By experiment, one obtains for Al2O3 (from polynomial fit to data, 298 K) a heat capacity of 79.112 J/(mol K). Measurements on Pu (α-Pu, 300 K) yield a heat capacity of 34.6 J/(mol K). Measurements on Ti (polycrystal, commercial purity (JIS grade 2, TP340)) yield a heat capacity of 24.8 J/(mol K). By experiment, one obtains for CoF2 (298.15 K) a heat capacity of 68.78 J/(mol K).